## Ni24.25Co24.25Fe24.25Cr24.25Pd3 (Fm-3m, fcc, average nearest atomic pair distance, first-shell fit)
Measured results
bond length: 2.54 Å

## PdF2 (rutile type, other two of the six M-X bonds, for Pd-F)
Measured results
bond length: 2.17 Å

## BaPb0.75Bi0.25O3 (Pm-3m, cubic perovskite, for Bi/Pb-O, 718 K)
Measured results
bond length: 2.155 Å

## SbCl3 (average of short bonds, for Sb-Cl)
Measured results
bond length: 2.36 Å

## FePb4Sb6S14 (jamesonite, shortest bond at Sb(II) site, for Sb-S)
Measured results
bond length: 2.43 Å

## CdCl2 (R-3m, for Cd-Cl)
Measured results
bond length: 2.6633 Å

## VF2 (rutile type, four of the six M-X bonds, for V-F)
Measured results
bond length: 2.092 Å

## RbMnCl3 (P63/mmc, hexagonal, hexagonal BaTiO3 type, average, for Mn-Cl)
Measured results
bond length: 2.51 Å

## Ta4SiTe4 (Pbam, shortest of several, for Ta-Si)
Measured results
bond length: 2.577 Å

## CoNb3S6 (P6322, ordered 2s-NbS2 type, Nb(2) site, shorter of two, for Nb-S)
Measured results
bond length: 2.47 Å

## K4Mo2Cl8(H2O)2 (metal-metal bond in binuclear ion, for Mo-Mo)
Measured results
bond length: 2.13 Å

## UOTe (for U-O)
Measured results
bond length: 2.39 Å

## MgH2 (rutile type, other two of the six M-X bonds, for Mg-H)
Measured results
bond length: 1.935 Å

## Fe (bcc, for Fe-Fe)
Measured results
bond length: 2.482 Å

## OsF5 (mean of the 4 short bonds in MF6 octahedra, for Os-F)
Measured results
bond length: 1.84 Å

## Dy (hexagonal, to closest atom out of basal plane, for Dy-Dy)
Measured results
bond length: 3.51 Å